Measurements on DySb yield a Néel temperature of 11 K.
Measurements on DyCoSn (Pnma, TiNiSi type) yield a Néel temperature of 10 K.
By experiment, one obtains for TbPtSn a Néel temperature of 12 K.
By experiment, one obtains for SmNi2B2C a Néel temperature of 9.9 K.
Measurements on Co(NH4)2(SO4)2(H2O)6 yield a Néel temperature of 0.084 K.
Measurements on Pb2Sr2TbCu3O8 (powder, Tb ordering, approximate) yield a Néel temperature of 5.5 K.
Measurements on SrCuO2 (approximate value) yield a Néel temperature of 5 K.
Measurements on FeO (bulk) yield a Néel temperature of 198 K.
Measurements on FeTe2O5Br (P21/c, incommensurate amplitude-modulated order) yield a Néel temperature of 11 K.
By experiment, one obtains for K2Mn0.939Fe0.061F4 a Néel temperature of 42 K.
By experiment, one obtains for NiF2 (weak ferromagnet) a Néel temperature of 73 K.
Measurements on NH4CoF3 yield a Néel temperature of 124 K.
By experiment, one obtains for CsMn0.91Ni0.09F3 a Néel temperature of 52 K.
Measurements on CuCrS2 (phase II, Cu ordered on half of the tetrahedral sites) yield a Néel temperature of 36 K.
Measurements on UP0.67Se0.33 yield a Néel temperature of 87 K.
By experiment, one obtains for BaFe2As2 (ThCr2Si2 type, approximate, Fe sublattice ordering) a Néel temperature of 134 K.
Measurements on Sr2NiWO6 yield a Néel temperature of 54 K.
Measurements on CePt2Ge2 yield a Néel temperature of 2.2 K.
By experiment, one obtains for MnSiO3 a Néel temperature of 7 K.
Measurements on NpAs (NaCl type) yield a Néel temperature of 175 K.
Measurements on GdTl3 (in 6.5 kOe field) yield a Néel temperature of 13 K.
By experiment, one obtains for Eu(Pd0.8Au0.2)2Si2 a Néel temperature of 32 K.
By experiment, one obtains for CoO (rock-salt) a Néel temperature of 289 K.
By experiment, one obtains for YMn6Ge6 a Néel temperature of 473 K.